Laboratory data

compound, source, density [g/cm³]
"CaCO3 (R-3c, calcite, from specific gravity of mineral)", experimental, 2.71
"CdSe (F-43m, zincblende)", experimental, 5.67
"Pb2Al4(CO3)4(OH)8(H2O)3 (Pmma, dundasite, calculated from X-ray cell)", experimental, 3.81
"MgAl2O4 (Fd-3m, spinel, Verneuil-grown, red, from specific gravity, 298 K)", experimental, 3.59
BiIO, experimental, 7.922
SiO2 (quartz), experimental, 2.653
"LiMnPO4 (lithiophilite, specific gravity)", experimental, 3.34
"Mg2UO2(CO3)3(H2O)18 (P21/c, bayleyite, X-ray density from cell)", experimental, 2.06